Values from experiment

According to lab measurements, Al6Si2O13 (mullite, 298 K) has a breakdown field of 0.17 MV/cm.
In the laboratory, SiO2 (amorphous, 300 K) shows a breakdown field of 6 MV/cm.
In the laboratory, GaN (n-type) shows a breakdown field of 3 MV/cm.
According to lab measurements, ZrO2 (film, reactively sputtered, 100-200 nm thick) has a breakdown field of 1.46 MV/cm.
In the laboratory, Si (donor doping 1e17 cm-3) shows a breakdown field of 0.6 MV/cm.
In the laboratory, Si (avalanche, doped, doping level misprinted in source, 298 K) shows a breakdown field of 0.38 MV/cm.
In the laboratory, Si3N4 (ceramic) shows a breakdown field of 0.17 MV/cm.
In the laboratory, BaTiO3 (film, flash evaporated) shows a breakdown field of 0.35 MV/cm.
According to lab measurements, Si (critical field) has a breakdown field of 0.23 MV/cm.
In the laboratory, Si3N4 (amorphous, film, CVD) shows a breakdown field of 10 MV/cm.
In the laboratory, Al2O3 (polycrystal, about 500 ppm SiO2 added) shows a breakdown field of 0.143 MV/cm.
In the laboratory, Al2O3 (before irradiation) shows a breakdown field of 0.32 MV/cm.
In the laboratory, BN (polycrystal, CVD ceramic, DC, along c, 298 K) shows a breakdown field of 2 MV/cm.
In the laboratory, Si3N4 (amorphous, 300 K) shows a breakdown field of 5 MV/cm.
In the laboratory, Ta2O5 (amorphous, film) shows a breakdown field of 3 MV/cm.
In the laboratory, Al2O3 (amorphous, film, solution-processed AlxOy, deep-UV processed at up to 150 C, 52 nm thick) shows a breakdown field of 4.1 MV/cm.
In the laboratory, SiO2 (amorphous, quartz glass) shows a breakdown field of 0.3 MV/cm.
In the laboratory, SiC (P63mc, 6H, critical field, depends on doping, 298 K) shows a breakdown field of 3 MV/cm.
According to lab measurements, SiC (R3m, 21R, avalanche breakdown, along c) has a breakdown field of 4.7 MV/cm.
In the laboratory, Al2O3 (ceramic, substrate of density 3.6 g/cm3, 50 Hz) shows a breakdown field of 0.15 MV/cm.
In the laboratory, RbBr (along [100], 298 K) shows a breakdown field of 0.63 MV/cm.
According to lab measurements, Al2O3 (film) has a breakdown field of 1 MV/cm.
In the laboratory, ZrO2 (ceramic, tetragonal) shows a breakdown field of 0.09 MV/cm.
In the laboratory, SiC (F-43m, 3C, doping 1e17 cm-3, 300 K) shows a breakdown field of 1.5 MV/cm.
In the laboratory, InP shows a breakdown field of 0.3 MV/cm.
In the laboratory, SiC (6H, 300 K) shows a breakdown field of 3 MV/cm.
According to lab measurements, Ge has a breakdown field of 0.23 MV/cm.
According to lab measurements, KCl (d.c., graphite anode, electrolytic cathode, mean, 293 K) has a breakdown field of 1.17 MV/cm.
According to lab measurements, NaF (rms optical field, 30 ps laser pulses, bulk) has a breakdown field of 10.77 MV/cm.
According to lab measurements, Al2O3 (at 1060 nm, optical breakdown, 30 ps Nd:YAG laser pulses) has a breakdown field of 12.9 MV/cm.
According to lab measurements, ZrO2 (film, CVD, 35 nm thick, polysilicon electrode, annealed 800 C) has a breakdown field of 2.9 MV/cm.
In the laboratory, TiO2 (P42/mnm, rutile, dc, along c, 298 K) shows a breakdown field of 0.02 MV/cm.